W2C (polycrystal, carburised W wire, phase presumed W2C, Richardson constant A = 0.35 A/cm2/K2) | measured | work function 3.85 eV
Ag (vacuum work function) | measured | work function 4.3 eV
MoC (polycrystal, effective work function for A = 120 A/cm2/K2, vacuum hot-pressed, 1800 K) | measured | work function 3.8 eV
Pt (approximate) | measured | work function 5.4 eV
W (average of widely scattered measurements) | measured | work function 4.63 eV
W ((110) face, 300 K) | measured | work function 5.24 eV
Sn (polycrystal, γ) | measured | work function 4.38 eV
B (mean of literature values, surface cleanliness less certain) | measured | work function 4.6 eV
Nb | measured | work function 4 eV
EuB6 (approximate) | measured | work function 3 eV
ZrAl3 (approximate, 1400 K) | measured | work function 3.31 eV
Mo | measured | work function 4.33 eV